Researchers measured PbTe and found that its pressure slope of the gap is -90 meV/GPa.

Researchers measured InP (1.2e+18 carriers per cm³, direct gap, n-type, linear coefficient of quadratic fit, photoluminescence, 298 K) and found that its pressure slope of the gap is 86.3 meV/GPa.

When Ge is measured, the pressure slope of the gap is 51 meV/GPa.

When ZnS is measured, the pressure slope of the gap is 57 meV/GPa.

Researchers measured GaSb (direct) and found that its pressure slope of the gap is 140 meV/GPa.

When InAs (direct) is measured, the pressure slope of the gap is 100 meV/GPa.

Researchers measured GaP (indirect gap, valence top to X) and found that its pressure slope of the gap is -11 meV/GPa.

When Si (indirect) is measured, the pressure slope of the gap is -14 meV/GPa.

Researchers measured C (Fd-3m, diamond, indirect gap, approximate) and found that its pressure slope of the gap is 7 meV/GPa.

Researchers measured GaSb (F-43m, zincblende, direct gap, linear coefficient) and found that its pressure slope of the gap is 148 meV/GPa.

When GaAs (film, direct gap, 0-40 kbar, photoluminescence, 5 K) is measured, the pressure slope of the gap is 107.4 meV/GPa.

Researchers measured Ga0.5In0.5P (film, disordered epilayer (sample D), linear term of quadratic fit, photoluminescence, 298 K) and found that its pressure slope of the gap is 92 meV/GPa.